Measured properties

formula	pressure derivative of the bulk modulus (measured)
Al2O3 (polycrystal, Lucalox, adiabatic, 0-9.7 GPa, 298 K)	4.4
MnO (manganosite, adiabatic)	5.3
MgO (Fm-3m, periclase)	4.5
UAsS	3.7
Mg2SiO4 (Imma, wadsleyite, adiabatic, anhydrous, 298 K)	4.3
KI (Fm-3m, rock salt, isothermal, 295 K)	5.5
MgH2 (distorted CaF2 type)	3.5
W	3.8
MgAl2O4 (Fd-3m, spinel, isothermal, 298 K)	4.2
SiO2 (stishovite)	5
ZnO	4.5
Al4C3	3.4
AgGaS2	6
Au	6.4
UBe13 (298 K)	5.8
Mg1.8Fe0.2SiO4 (Fd-3m, ringwoodite, hydrous, about 1 wt% H2O; adiabatic, finite strain fit, 298 K)	5.3
Au0.5758Ni0.4242 (296.5 K)	6
Ni	5.2
CdTiO3	6.4
Mg3Al2Si3O12 (pyrope, synthetic sample, 300 K)	4.4
Fe (298 K)	5.3
MgAl2O4 (Fd-3m, spinel, adiabatic bulk modulus, isothermal pressure derivative)	4.2
NaCl	5.5
PbTe (Fm-3m, NaCl-type, isothermal, 298 K)	4.9
CaF2 (77.4 K)	5.5
FeTiO3 (R-3, ilmenite, refined, uncertainty 4)	8
CaMgSi2O6 (diopside, adiabatic, 298 K)	4.8